## HoPtSn (P-62m, Fe2P type)
Measured results
Curie-Weiss temperature: 4 K

## CuCr2Te4 (Fd-3m, spinel)
Measured results
Curie-Weiss temperature: 400 K

## MnO2 (Fd-3m, λ (spinel type), Li removed by acid leaching)
Measured results
Curie-Weiss temperature: -104 K

## HoNiSi2 (Cmcm, CeNiSi2 type)
Measured results
Curie-Weiss temperature: 3 K

## CsNiF3
Measured results
Curie-Weiss temperature: 20 K

## MgMn2O4
Measured results
Curie-Weiss temperature: -500 K

## VI2 (red)
Measured results
Curie-Weiss temperature: -140 K

## HoNiSi (Pnma, TiNiSi type)
Measured results
Curie-Weiss temperature: 0 K

## EuEr2S4 (I-43d, Th3P4 type)
Measured results
Curie-Weiss temperature: 2 K

## CoSO4
Measured results
Curie-Weiss temperature: -45 K

## NpTe2 (P4/nmm, ZrSiS type)
Measured results
Curie-Weiss temperature: -40 K

## CrI2(H2O)5 (100 to 320 K)
Measured results
Curie-Weiss temperature: 0 K

## Na2TbO3 (R-3m, α-NaFeO2 type)
Measured results
Curie-Weiss temperature: -62 K

## Ba4Ir3O10 (monoclinic, along c, 100 to 350 K)
Measured results
Curie-Weiss temperature: -169 K

## HoCo2Si2 (I4/mmm)
Measured results
Curie-Weiss temperature: -8 K

## PrNi2 (cubic Laves)
Measured results
Curie-Weiss temperature: 4 K